Experimental results

composition & method & hyperfine field [T] \\
\hline
Fe2.9Sn0.1O4 (powder, inverse spinel, Sn4+ on octahedral B sites, for Sn, 298 K) & experiment & 21 \\
Fe3B (polycrystal, single fitted sextet, phase in multiphase ribbon annealed at 500 C, for Fe, 298 K) & experiment & 26 \\
Fe (dilute impurity in iron host, for Dy) & experiment & 610 \\
BaFe12O19 (powder, hexaferrite, 12k site, for Fe, 300 K) & experiment & 41 \\
Gd2Fe14B (transferred field at B site, at maximum NMR intensity, domain-wall signal, for B) & experiment & 2.4 \\
FeOOH (feroxyhyte, for Fe, 77 K) & experiment & 52 \\
FePO4 (P3121, α, for Fe, 16 K) & experiment & 43 \\
FeSn (P6/mmm, B35, saturation value, second group of sextets, for Fe) & experiment & 16 \\
LaFeO3 (orthorhombic perovskite, for Fe, 298 K) & experiment & 52 \\
FeF3 (saturated value, for Fe) & experiment & 62 \\
KFeF4 (crystalline, for Fe) & experiment & 54 \\
Fe (bcc, dilute implanted 119Sn impurity, substitutional site, no trapped vacancies, for Sn) & experiment & 8.6 \\
Fe3O4 (tetrahedral site, Fe3+, for Fe, 298 K) & experiment & 50 \\
Sm3Fe24Cr5 (Fe site type 2, for Fe, 4.2 K) & experiment & 23 \\
Gd2Fe14C (4g site, at maximum spin-echo amplitude, for C, 4.2 K) & experiment & 2.4 \\
YFe2 (Fd-3m, cubic Laves, Fe site with theta = 0 deg, for Fe, 0 K) & experiment & 21 \\
PrCo4B (6i site, first of two split lines, for Co, 4.2 K) & experiment & 7.5 \\
Fe0.99Au0.01 (dilute Au impurity in Fe, for Au) & experiment & 128 \\
CuFeS2 (I-42d, powder, chalcopyrite, for Fe, 80 K) & experiment & 37 \\
Fe2.25Mn0.75Si (powder, A,C sites, one of five components, for Fe, 4.2 K) & experiment & 22 \\
Sr2Fe0.9Sc0.1ReO6 (double perovskite, mean of field distribution, Fe/Re site disorder, for Fe, 77 K) & experiment & 50 \\
Fe2.5Cr0.5Al0.5Si0.5 (Fe with 7 Fe nearest neighbours (disorder component), for Fe, 298 K) & experiment & 22 \\
Ti0.95Fe0.05O2 (P42/mnm, polycrystal, rutile, Fe3+ distributed sextet, for Fe, 4.3 K) & experiment & 42 \\
MgFe2O4 (ceramic, A site, slow-cooled, for Fe, 298 K) & experiment & 46 \\
Fe0.5Co0.5 (Im-3m, disordered bcc (A2), disordered alloy, for Fe, 880 K) & experiment & 31 \\
Fe2B (powder, in disproportionated Nd-Fe-B powder, for Fe, 298 K) & experiment & 24 \\
Fe2O3 (R-3c, hematite, hematite component in archaeological furnace lump, possibly impure, for Fe, 298 K) & experiment & 51 \\
Fe2O3 (maghemite (γ), A (tetrahedral) site, for Fe, 298 K) & experiment & 49 \\
Fe0.5Mn0.415Al0.075C0.01 (polycrystal, fcc austenite, mean of hyperfine field distribution, for Fe, 298 K) & experiment & 3.1 \\
NiO (Fm-3m, NaCl type, at dilute substitutional 111Cd impurity, extrapolated to 0 K, for Cd) & experiment & 22 \\
Fe23Zr6 (Fm-3m, Fe4 site (32f), for Fe, 298 K) & experiment & 22 \\
Fe0.75Co0.25 (bcc, for Fe, 298 K) & experiment & 36 \\